Values from experiment

- Nb (isotropic aggregate, 293 K): shear modulus (measured) 37.2 GPa
- Rh: shear modulus (measured) 149 GPa
- (Mg0.85Fe0.11)2SiH0.16O4 (Fd-3m, hydrous ringwoodite (γ), hydrous, 1.0 wt% H2O, Voigt-Reuss-Hill average, 298 K): shear modulus (measured) 103 GPa
- SiO2 (quartz, isotropic average): shear modulus (measured) 44 GPa
- Te (polycrystal): shear modulus (measured) 15.16 GPa
- Pr (P63/mmc, α-La type (dhcp)): shear modulus (measured) 13.2 GPa
- CaWO4 (tetragonal, Hill average of single-crystal elastic constants, 293 K): shear modulus (measured) 37.23 GPa
- CsBr (polycrystal, Hill average computed from single-crystal elastic constants, 260 K): shear modulus (measured) 9 GPa
- C (diamond): shear modulus (measured) 535 GPa
- Al5SiO9.5 (Pbam, mullite, isotropic average): shear modulus (measured) 88 GPa
- Al (polycrystal, commercial sheet): shear modulus (measured) 26.2 GPa
- KCl (Fm-3m, rock salt, Hill average of single-crystal elastic constants, 298 K): shear modulus (measured) 9.46 GPa